Values from experiment

CdTe (cubic) by measurement -> electronic permittivity 7.2
ZnSe (cubic) by measurement -> electronic permittivity 5.9